Reported measurements

Experiments find that V6O11 (Magnéli, metallic phase, V6-V6 sites, metallic phase, for V-V, 298 K) has a bond length of 2.82 Å. Experiments find that CoSbS (Pbca, pararammelsbergite type, middle of three, for Co-Sb, 298 K) has a bond length of 2.525 Å. Experiment gives RbCl (for Rb-Cl) a bond length of 3.285 Å. Experiments find that WSBr4 (terminal W-S bond in dimeric molecular solid, for W-S) has a bond length of 2.08 Å.